compound & method & superconducting temperature [K] \\
\hline
La1.8Sr0.2CuO4 (oxygen content 4-delta) & experiment & 38 \\
NbO (NaCl type, highest for the substance) & experiment & 1.2 \\
HgBa2Ca2Cu3O8 (optimally doped with excess oxygen) & experiment & 124 \\
NdRh4B4 (P42/nmc, CeCo4B4 type, primitive tetragonal) & experiment & 5.4 \\
EuBa2Cu3O7 (Pmmm, 123, maximum Tc; O7-delta) & experiment & 95 \\
YBa2Cu3O7 (slightly oxygen deficient, O7-delta) & experiment & 92 \\
ZrOs2 (P63/mmc, C-14) & experiment & 3 \\
NbN0.72C0.28 (Fm-3m, rocksalt) & experiment & 18 \\